- PbTe (298 K): thermal conductivity (experimental) 2 W/(m K)
- BeO (hexagonal, 978 K): thermal conductivity (experimental) 38 W/(m K)
- Zr0.5Hf0.5NiSn (F-43m, half-Heusler, annealed one week, 298 K): thermal conductivity (experimental) 5.3 W/(m K)
- CaF2 (Fm-3m, fluorite, 373 K): thermal conductivity (experimental) 9 W/(m K)